By experiment, one obtains for HfO2 (monoclinic, atomization enthalpy at 298 K, 298 K) a cohesive energy of 7.8 eV per atom.
Measurements on Mg (298 K) yield a cohesive energy of 1.6 eV per atom.
By experiment, one obtains for PbF4 a cohesive energy of 3 eV per atom.
By experiment, one obtains for Si a cohesive energy of 4.7 eV per atom.
By experiment, one obtains for Au a cohesive energy of 3.9 eV per atom.
Measurements on Ge (Fd-3m, diamond structure) yield a cohesive energy of 3.8 eV per atom.
By experiment, one obtains for Pt (298 K) a cohesive energy of 5.8 eV per atom.
By experiment, one obtains for W (standard enthalpy of sublimation) a cohesive energy of 8.8 eV per atom.
Measurements on La (enthalpy of atomisation at 298 K, 298 K) yield a cohesive energy of 4.3 eV per atom.
By experiment, one obtains for Tl (heat of sublimation at 298 K, 298 K) a cohesive energy of 1.9 eV per atom.
Measurements on Mo yield a cohesive energy of 6.9 eV per atom.
By experiment, one obtains for Cr (bcc, enthalpy of sublimation at 298 K, 298 K) a cohesive energy of 3.9 eV per atom.
By experiment, one obtains for Br (solid, heat of atomization at 300 K or melting point, whichever lower) a cohesive energy of 1.2 eV per atom.
By experiment, one obtains for Sn (standard sublimation enthalpy) a cohesive energy of 3.1 eV per atom.
Measurements on Na (bcc) yield a cohesive energy of 1.1 eV per atom.
Measurements on Zr yield a cohesive energy of 6.3 eV per atom.